Reported measurements

Task: give the experimental result for U (γ, bcc, from linear fit to measured data, 1073 K).
Answer: unit cell a = 3.534 Å

Q: What unit cell has been measured for KMnO4 (orthorhombic)?
A: a = 9.09 Å.

Q: What unit cell has been measured for NbGa3 (I4/mmm, TiAl3 type)?
A: c = 8.73 Å.

Q: What unit cell has been measured for Rh2Ge (PbCl2 type)?
A: a = 5.44 Å, b = 7.57 Å, c = 4 Å.

Q: What unit cell has been measured for NiAsSe (Pa-3, jolliffeite)?
A: a = 5.831 Å.

Task: give the experimental result for Al2Y (Fd-3m, Cu2Mg type).
Answer: unit cell a = 7.861 Å

Q: What unit cell has been measured for GaTe (GaTe type, monoclinic)?
A: a = 17.37 Å, b = 4.074 Å, c = 10.44 Å.

Task: give the experimental result for RbMgCoF6 (Fd-3m, RbNiCrF6 type).
Answer: unit cell a = 10.185 Å

Task: give the experimental result for Mo (powder, 180 K).
Answer: unit cell a = 3.145 Å

Q: What unit cell has been measured for TlS (R-3m, α-NaFeO2 type, 298 K)?
A: a = 3.945 Å, c = 21.788 Å.

Q: What unit cell has been measured for ErCo1.8Ga1.2 (P63/mmc, CeNi3 type)?
A: a = 5.1 Å, c = 16.26 Å.

Task: give the experimental result for Se3S5 (gamma-sulfur type, monoclinic, approximate composition).
Answer: unit cell a = 8.564 Å, b = 13.354 Å, c = 9.368 Å

Q: What unit cell has been measured for Ag6.504Hg0.912GeSe6 (β-phase, cubic)?
A: a = 10.903 Å.

Task: give the experimental result for CaNi5H5.169 (powder, γ).
Answer: unit cell a = 9.275 Å, b = 5.28 Å, c = 8.095 Å

Q: What unit cell has been measured for FePt (P4/mmm, L1_0)?
A: a = 3.838 Å, c = 3.751 Å.

Q: What unit cell has been measured for CuBiS2 (emplectite)?
A: c = 14.55 Å.

Q: What unit cell has been measured for LaPdGe3 (I4mm, BaNiSi3 type)?
A: a = 4.508 Å, c = 9.849 Å.

Task: give the experimental result for Mg2Ni (P6222, hexagonal).
Answer: unit cell a = 5.19 Å, c = 13.22 Å

Q: What unit cell has been measured for GdBa2HfO5.5 (Fm-3m)?
A: a = 8.364 Å.

Task: give the experimental result for MgSiO3 (protoenstatite).
Answer: unit cell a = 9.26 Å, b = 8.74 Å, c = 5.32 Å

Task: give the experimental result for CuSeO4(H2O)5 (triclinic cell).
Answer: unit cell a = 6.23 Å, b = 10.87 Å, c = 6.08 Å

Task: give the experimental result for Cr2Se3 (P63/mmc, NiAs type (B8)).
Answer: unit cell a = 3.6 Å, c = 5.77 Å

Q: What unit cell has been measured for CeRe4Al8 (I4/mmm, CeMn4Al8 type)?
A: a = 9.06 Å, c = 5.15 Å.

Task: give the experimental result for K3NbOF6 (Fm-3m, cubic).
Answer: unit cell a = 8.88 Å

Task: give the experimental result for BaCoO3 (P63/mmc, BaNiO3 type).
Answer: unit cell a = 5.645 Å, c = 4.752 Å

Q: What unit cell has been measured for Sr(Cr0.5Sb0.5)O3 (perovskite, (NH4)3FeF6 type)?
A: a = 7.862 Å.

Task: give the experimental result for BaZr0.95Ga0.05O2.975 (perovskite, nominal oxygen content).
Answer: unit cell a = 4.195 Å

Q: What unit cell has been measured for Ti2GeC (H-phase, hexagonal)?
A: a = 3.079 Å, c = 12.93 Å.

Q: What unit cell has been measured for SrCO3 (strontianite (aragonite type))?
A: b = 8.376 Å.

Q: What unit cell has been measured for Rb3VF6 (high-temperature form)?
A: a = 9.07 Å.

Task: give the experimental result for Cr2B (orthorhombic).
Answer: unit cell a = 14.7 Å, b = 7.34 Å, c = 4.29 Å

Q: What unit cell has been measured for Cu0.5Rh0.5 (cF4)?
A: a = 3.727 Å.